Experimental results

In the laboratory, ICl3 (298 K) shows a formation enthalpy of -89 kJ/mol.
According to lab measurements, Mg2(OH)2CO3(H2O)3 (artinite, 298.15 K) has a formation enthalpy of -2920.6 kJ/mol.
In the laboratory, CaF2 (298 K) shows a formation enthalpy of -1221.3 kJ/mol.
In the laboratory, TiN (fcc) shows a formation enthalpy of -338 kJ/mol.
According to lab measurements, MnCO3 (R-3c, rhodochrosite, 298 K) has a formation enthalpy of -894.1 kJ/mol.
According to lab measurements, CdBr2 (R-3m, C19, 298 K) has a formation enthalpy of -314.3 kJ/mol.
According to lab measurements, Mn3Si (298 K) has a formation enthalpy of -103 kJ/mol.
In the laboratory, P (red, relative to white phosphorus, 298 K) shows a formation enthalpy of -18.4 kJ/mol.